- CuLaS2 (monoclinic, P21/b setting, unique axis c, gamma 98.73 deg): unit cell (experimental) a = 6.646 Å, b = 6.938 Å, c = 7.325 Å
- SrAl12O19 (P63/mmc, hexagonal): unit cell (experimental) a = 5.56 Å, c = 21.95 Å
- W4Nb26O77 (powder, monoclinic cell): unit cell (experimental) a = 29.66 Å, b = 3.822 Å, c = 25.95 Å
- AgAuTe4 (sylvanite, P2/c setting): unit cell (experimental) c = 14.59 Å
- Co0.75Fe2.25O4 (Fd-3m, spinel): unit cell (experimental) a = 8.36 Å
- Al2O3 (rhombohedral): unit cell (experimental) a = 4.759 Å, c = 12.99 Å
- Be3Al2Si6O18 (P6/mcc, beryl, 298 K): unit cell (experimental) a = 9.215 Å
- Bi2Sr2CaCu2O8 (2212, orthorhombic subcell of modulated structure, 298 K): unit cell (experimental) a = 5.41 Å, b = 5.43 Å, c = 30.7 Å
- TlMnCl3 (powder, tetragonal distorted perovskite (G1), pseudocubic perovskite subcell): unit cell (experimental) a = 5.02 Å, c = 5.04 Å